Values from experiment

- GdCo4Al: unit cell (lab-measured) a = 5.01 Å, c = 4.04 Å
- Ag: unit cell (lab-measured) a = 4.1 Å
- Zn0.9Fe0.1 (δ1): unit cell (lab-measured) a = 12.83 Å, c = 57.7 Å
- Mn4Be3(SiO4)3S (helvine): unit cell (lab-measured) a = 8.291 Å
- NiFe2O4 (Fd-3m, ceramic, spinel, ferrite phase in PZT composite): unit cell (lab-measured) a = 8.32 Å
- PbGa2S4 (orthorhombic): unit cell (lab-measured) b = 20.64 Å
- YFe2 (Fd-3m, powder, Laves phase): unit cell (lab-measured) a = 7.357 Å
- Ag2Zn2(MoO4)3: unit cell (lab-measured) a = 6.992 Å, b = 8.712 Å, c = 10.818 Å
- Au48Al38Tm14 (Im-3, 1/1 approximant, Tsai-type): unit cell (lab-measured) a = 14.458 Å
- CaSn3 (cP4): unit cell (lab-measured) a = 4.74 Å
- ThRu2: unit cell (lab-measured) a = 7.649 Å
- CuPb13Sb7S24 (meneghinite, subcell, supercell ignored): unit cell (lab-measured) a = 24.057 Å, b = 4.128 Å, c = 11.363 Å
- HoBa2Cu3O7 (nominal O7): unit cell (lab-measured) b = 3.881 Å
- Ba8Sn4S15 (orthorhombic): unit cell (lab-measured) a = 28.715 Å, b = 8.508 Å
- LaCO3F (powder, bastnäsite, 573 K): unit cell (lab-measured) a = 7.216 Å, c = 9.857 Å
- K2TiF6 (P-3m1, trigonal): unit cell (lab-measured) a = 5.715 Å, c = 4.656 Å
- Sr4Lu6(SiO4)6(OH)2 (P63/m, apatite): unit cell (lab-measured) a = 9.5 Å, c = 6.79 Å
- Al70.6Ni22.7Co6.7 (decagonal quasicrystal, basic Ni-rich, rounded period along tenfold axis, along c): unit cell (lab-measured) c = 4 Å
- H3NBH3 (orthorhombic (low-temperature), 200 K): unit cell (lab-measured) b = 4.945 Å
- (Ni0.857Co0.143)3(Al0.767Ti0.129Nb0.088Hf0.016) (γ′, coherent precipitate in nickel superalloy, before long-term aging): unit cell (lab-measured) a = 3.595 Å
- Cs2MnCl4(H2O)2 (triclinic cell, along a): unit cell (lab-measured) a = 5.74 Å
- Ti3Pt (cubic): unit cell (lab-measured) a = 5.03 Å
- Cu0.09Ag1.04Pb0.65Sb2.82As0.37S6.08 (roshchinite): unit cell (lab-measured) a = 19.08 Å, b = 8.459 Å, c = 12.945 Å
- SmH2 (Fm-3m, β (fluorite), 300 K): unit cell (lab-measured) a = 5.377 Å
- Cu3BiS3 (wittichenite): unit cell (lab-measured) a = 7.694 Å, b = 10.393 Å, c = 6.71 Å
- TiO2 (TiO2-II, 298 K): unit cell (lab-measured) b = 5.464 Å
- CaO2 (I4/mmm, C11, CaC2 type, face-centred tetragonal cell): unit cell (lab-measured) a = 5.01 Å
- KLaSiO4: unit cell (lab-measured) a = 11.03 Å, c = 8.99 Å
- Cs4Ge4S10(H2O)3 (monoclinic): unit cell (lab-measured) a = 12.558 Å, b = 12.322 Å, c = 16.698 Å
- Ag3CuS2 (I41/amd, jalpaite, tetragonal I4_1/amd): unit cell (lab-measured) c = 11.788 Å
- BaBi4Ti4O15 (orthorhombic cell, 298 K): unit cell (lab-measured) c = 41.78 Å
- SiO2 (P3221, powder, quartz, 299 K): unit cell (lab-measured) a = 4.912 Å, c = 5.404 Å